Experimental results

In the laboratory, Al2O3 (amorphous, film, approximate, sputtered film 0.5-2 um thick, through-thickness, 298 K) shows a thermal conductivity of 1 W/(m K).
In the laboratory, Zr0.5Hf0.5Co0.9Ni0.1Sb (F-43m, half-Heusler, n-type, approximate value, 298 K) shows a thermal conductivity of 5.5 W/(m K).
According to lab measurements, Ag (79.35 K) has a thermal conductivity of 439 W/(m K).
According to lab measurements, Pb0.85Sn0.15Se (6.2e+19 carriers per cm³, n-type, total, 300 K) has a thermal conductivity of 3.5 W/(m K).